Experimental results

When PbNb2O6 (ceramic, tungsten bronze, orthorhombic) is measured, the piezoelectric coefficient d31 is -9 pC/N.

When Pb0.85Ca0.13Sr0.02Ti0.98Fe0.02O3 (ceramic, poled at 6 kV/mm) is measured, the piezoelectric coefficient d31 is -12 pC/N.